Measured properties

Researchers measured Sn (I41/amd, β, 77 K) and found that its elastic constant C66 is 27.81 GPa.
When Hf (hexagonal, 298 K) is measured, the elastic constant C66 is 51.9 GPa.
Researchers measured LiNbO3 (R3c) and found that its elastic constant C66 is 75 GPa.
When Zn (hcp) is measured, the elastic constant C66 is 67 GPa.
Researchers measured CdGeAs2 (I-42d, chalcopyrite, 290 K) and found that its elastic constant C66 is 40.8 GPa.
Researchers measured Sn (tetragonal, 298 K) and found that its elastic constant C66 is 23.8 GPa.
When MgF2 (P42/mnm, sellaite) is measured, the elastic constant C66 is 95.7 GPa.
Researchers measured SiO2 (α-quartz, 298 K) and found that its elastic constant C66 is 40.5 GPa.
When SiO2 (α-quartz, adiabatic, constant field, 298 K) is measured, the elastic constant C66 is 39.88 GPa.
Researchers measured C (graphite, from measured compliances, (C11-C12)/2) and found that its elastic constant C66 is 440 GPa.
Researchers measured BaSO4 (baryte) and found that its elastic constant C66 is 26.9 GPa.
When KH2PO4 (constant field E = 0, ferroelectric phase, about 2 K below Tc, 120 K) is measured, the elastic constant C66 is 6 GPa.
Researchers measured Li2B4O7 (298 K) and found that its elastic constant C66 is 47.5 GPa.
When CaMoO4 (293 K) is measured, the elastic constant C66 is 46.1 GPa.